Laboratory data

Q: What birefringence has been measured for Mg6Cr2(CO3)(OH)16(H2O)4 (at 589 nm, stichtite)?
A: 0.026.

Task: give the experimental result for HgI2 (at 589 nm, tetragonal).
Answer: birefringence 0.293

Task: give the experimental result for HoFeO3 (Pnma, at 633 nm, orthorhombic perovskite).
Answer: birefringence 0.042

Q: What birefringence has been measured for BaSO4 (Pnma, at 589 nm, barite)?
A: 0.012.